| compound | density [g/cm³], measured |
|---|---|
| Al2O3 (R-3c, corundum, from lattice parameters, 298 K) | 3.9862 |
| BaLi0.5Re0.5O3 (perovskite, X-ray density) | 6.998 |
| Pb2Cl3(OH) (penfieldite, X-ray density from lattice constants) | 6 |
| Al2O3 (R-3c, corundum, Cr-doped (ruby), flux-grown, average specific gravity) | 3.986 |
| CoAs3 (Im-3, 300 K) | 6.7298 |
| ZrH1.9 (ε) | 5.6 |
| FeCl2(H2O)4 | 1.9 |
| Sb (listed as specific gravity) | 6.61 |